Researchers measured MnAl2O4 (Fd-3m, spinel) and found that its unit cell is a = 8.205 Å.